Reported measurements

MoSi2 (ceramic, porosity 0-5%, 293 to 1255 K) was studied experimentally, and its linear thermal expansion coefficient equals 9.2 10⁻⁶/K.
Tl (313 K) was studied experimentally, and its linear thermal expansion coefficient equals 30.21 10⁻⁶/K.
BeAl2O4 (Pnma, chrysoberyl, Cr-doped (alexandrite), along X) was studied experimentally, and its linear thermal expansion coefficient equals 6.8 10⁻⁶/K.
Ta2N (approximate value, 294 to 1644 K) was studied experimentally, and its linear thermal expansion coefficient equals 4.7 10⁻⁶/K.
MgTi2O5 (orthorhombic, along a, 293 to 1293 K) was studied experimentally, and its linear thermal expansion coefficient equals 2.3 10⁻⁶/K.
As measured, LiCaAlF6 (P-31c, Cr3+-doped laser crystal, along a) is found to have a linear thermal expansion coefficient of 22 10⁻⁶/K.
Si3N4 (ceramic, pressureless sintered, density 3.08 g/cm3) was studied experimentally, and its linear thermal expansion coefficient equals 3.3 10⁻⁶/K.
As measured, Fe5C2 (along b, 96 to 301 K) is found to have a linear thermal expansion coefficient of 5.9 10⁻⁶/K.
As measured, InAs (F-43m, zincblende, 300 K) is found to have a linear thermal expansion coefficient of 4.52 10⁻⁶/K.
La0.8Sr0.2MnO3 was studied experimentally, and its linear thermal expansion coefficient equals 12 10⁻⁶/K.
As measured, BaSmCo1.6Fe0.4O6 (double perovskite, oxygen-deficient (O6-delta), high-temperature range, may include chemical expansion, 673 to 1373 K) is found to have a linear thermal expansion coefficient of 20.8 10⁻⁶/K.
As measured, H2O (ice, 123 K) is found to have a linear thermal expansion coefficient of 16.8 10⁻⁶/K.
Ti (commercial purity, typical) was studied experimentally, and its linear thermal expansion coefficient equals 8.82 10⁻⁶/K.
As measured, BeO (P63mc, ceramic, wurtzite) is found to have a linear thermal expansion coefficient of 9 10⁻⁶/K.
Se (trigonal, in the basal plane) was studied experimentally, and its linear thermal expansion coefficient equals 74.09 10⁻⁶/K.
Pr0.75Sr0.25MnO3 (ceramic, 1173 K) was studied experimentally, and its linear thermal expansion coefficient equals 10.2 10⁻⁶/K.